## ZnSe (at 10600 nm, CVD, Raytheon Raytran)
Experimental results
refractive index: 2.403

## SbSI (at 633 nm, II (ferroelectric), along c, 285 K)
Experimental results
refractive index: 4.44